Gap
- UPt2Si2: 0 eV
- SrPt2Sb2: 0 eV